| compound | unit cell, measured |
|---|---|
| Li4SiO4 (ceramic, biphasic sample with nominal 10 mol% Li2TiO3) | a = 11.547 Å, b = 6.105 Å, c = 16.737 Å |
| WAl5 (P63, WAl5 type) | a = 4.902 Å, c = 8.857 Å |
| BaF2 (298 K) | a = 6.2 Å |
| Cu9Ga4 (γ1, D8(1-3), ordered, 30-37% Ga, stable below 645 C) | a = 8.71 Å |